{"formula": "ZnAgAs (C1)", "source": "measured", "unit cell": "a = 5.91 Å"}
{"formula": "NH4I (P4/nmm, tetragonal, PH4I type, 173 K)", "source": "measured", "unit cell": "a = 6.18 Å, c = 4.37 Å"}
{"formula": "LiCoVO4 (Fd-3m, powder, spinel)", "source": "measured", "unit cell": "a = 8.28 Å"}
{"formula": "Mg12YNd (β' orthorhombic, precipitate in Mg alloy)", "source": "measured", "unit cell": "a = 6.4 Å, b = 22.4 Å, c = 5.2 Å"}
{"formula": "Sr2CrOsO6 (Fm-3m, double perovskite)", "source": "measured", "unit cell": "a = 7.82 Å"}
{"formula": "TiN (Fm-3m, NaCl type, bulk reference value)", "source": "measured", "unit cell": "a = 4.24 Å"}
{"formula": "TaN (Fm-3m, cubic)", "source": "measured", "unit cell": "a = 4.33 Å"}
{"formula": "Cr7C3 (orthorhombic)", "source": "measured", "unit cell": "a = 4.53 Å, b = 7.01 Å, c = 12.14 Å"}
{"formula": "TiMo0.13 (Im-3m, β-Ti, 298 K)", "source": "measured", "unit cell": "a = 3.25 Å"}
{"formula": "CdTe (300 K)", "source": "measured", "unit cell": "a = 6.48 Å"}
{"formula": "Ba4Ga4GeSe12 (tetragonal)", "source": "measured", "unit cell": "a = 13.55 Å, c = 6.49 Å"}
{"formula": "Ta2O5 (β, orthorhombic)", "source": "measured", "unit cell": "b = 3.67 Å"}
{"formula": "SrRbFe4As4 (P4/mmm, 1144)", "source": "measured", "unit cell": "a = 3.9 Å, c = 13.42 Å"}
{"formula": "Rh0.248Mn0.752 (Fm-3m, γ-Mn (fcc), quenched from 1050 °C)", "source": "measured", "unit cell": "a = 3.81 Å"}
{"formula": "(Na2O)(Al2O3)5.33 (R-3m, β''-Al2O3)", "source": "measured", "unit cell": "a = 5.59 Å, c = 33.4 Å"}
{"formula": "K4Al2Nb11O21 (I4/mmm)", "source": "measured", "unit cell": "a = 8.8 Å, c = 12.53 Å"}